Experimental results

Researchers measured YBa2Cu3O7 (film, zero resistance; c-axis oriented film on BaTiO3-buffered Hastelloy; oxygen content 7-x) and found that its superconducting temperature is 81.3 K.
When Pb (pure bulk) is measured, the superconducting temperature is 7.23 K.
Researchers measured GeTe (maximum over hole concentration, p-type) and found that its superconducting temperature is 0.53 K.
Researchers measured Nb0.75Ti0.25N0.76C0.21 (Fm-3m, B1 (NaCl), onset; metal ratio nominal, N and C contents analysed) and found that its superconducting temperature is 17.9 K.
Researchers measured SmBa2Cu3O7 (orthorhombic YBa2Cu3O7 type, zero resistance, oxygen content 7-y) and found that its superconducting temperature is 88.3 K.
When La (dhcp) is measured, the superconducting temperature is 4.95 K.
When FeSr2YCu2O8 (1212-type, onset, oxygen content 8-delta, annealed under reducing conditions) is measured, the superconducting temperature is 60 K.
Researchers measured LaO0.9F0.1FeAs and found that its superconducting temperature is 28 K.
Researchers measured NbN (nitrided wire) and found that its superconducting temperature is 16.1 K.
Researchers measured Cu2Mo6S6O2 (Chevrel phase) and found that its superconducting temperature is 9 K.
Researchers measured Tl2Ba2Ca2Cu3O10 (film, 2223, thick film) and found that its superconducting temperature is 125 K.
When LaRhP (I41md) is measured, the superconducting temperature is 2.5 K.